Laboratory data

Researchers measured YBa2Cu3O7 (along c, 298 to 1200 K) and found that its linear thermal expansion coefficient is 15 10⁻⁶/K.

When Pb5(VO4)3Cl (β, monoclinic apatite, along b, 1073 to 1173 K) is measured, the linear thermal expansion coefficient is 174.5 10⁻⁶/K.

When Al3Fe (700 K) is measured, the linear thermal expansion coefficient is 16.7 10⁻⁶/K.

When Zn (along c, 293 K) is measured, the linear thermal expansion coefficient is 64.3 10⁻⁶/K.

Researchers measured AlAs (400 K) and found that its linear thermal expansion coefficient is 4.1 10⁻⁶/K.

When MgTi2O5 (pseudobrookite, Cmcm setting, along b, 293 to 793 K) is measured, the linear thermal expansion coefficient is 8.1 10⁻⁶/K.

Researchers measured SiO2 (amorphous, fused quartz, 293 K) and found that its linear thermal expansion coefficient is 0.59 10⁻⁶/K.

Researchers measured NaCl (1000 K) and found that its linear thermal expansion coefficient is 69.5 10⁻⁶/K.

When Co (673 K) is measured, the linear thermal expansion coefficient is 15.7 10⁻⁶/K.

Researchers measured Te (along c, 350 K) and found that its linear thermal expansion coefficient is -1.7 10⁻⁶/K.

When SiC (BeO doped) is measured, the linear thermal expansion coefficient is 3.7 10⁻⁶/K.

When Nb (Im-3m, bcc) is measured, the linear thermal expansion coefficient is 7.07 10⁻⁶/K.